{"formula": "Si (amorphous, film, CVD at 550 C in H2, Tauc plot)", "source": "measured", "optical gap [eV]": 1.47}
{"formula": "GaP (intrinsic absorption edge, 298 K)", "source": "measured", "optical gap [eV]": 2.24}
{"formula": "Cs2Au2I6 (distorted perovskite, optical reflectivity)", "source": "measured", "optical gap [eV]": 1.31}
{"formula": "TiO2 (I41/amd, anatase, undoped)", "source": "measured", "optical gap [eV]": 3.28}